{"formula": "SeO2 (selenolite)", "source": "measured", "unit cell": "a = 8.35 Å, c = 5.05 Å"}